{"formula": "AgBr (bromargyrite, 298 K)", "source": "experimental", "standard entropy [cal/(mol K)]": 25.6}
{"formula": "K2SO4 (β, 298 K)", "source": "experimental", "standard entropy [cal/(mol K)]": 42}